Experimental results

BrF5 (solid) by measurement -> melting point -61 °C
WO2 (approximate) by measurement -> melting point 1500 °C
I by measurement -> melting point 114 °C
ZrO2 by measurement -> melting point 2680 °C
InP (F-43m, zincblende, under 25 atm vapour pressure) by measurement -> melting point 1060 °C
Al6Si2O13 (mullite) by measurement -> melting point 1880 °C
SiS2 (fibrous chain structure) by measurement -> melting point 1090 °C
HNO3(H2O)3 (solid) by measurement -> melting point -18 °C